Reported measurements

FeRh (ordered phase) by measurement -> magnetic order antiferromagnetic
Fe40Co40B20 (amorphous) by measurement -> magnetic order ferromagnetic